Experimental results

[experimental] RbCl (298 K): heat capacity = 52 J/(mol K)
[experimental] Yb (298.15 K): heat capacity = 26 J/(mol K)
[experimental] SiO2 (crystalline silica, polymorph not named, 298 K): heat capacity = 47 J/(mol K)
[experimental] K (273 K): heat capacity = 28 J/(mol K)